| composition | unit cell, measured |
|---|---|
| Fe2W (C41) | a = 4.73 Å, c = 7.73 Å |
| PdTe1.04 (P63/mmc, NiAs type) | a = 4.14 Å, c = 5.66 Å |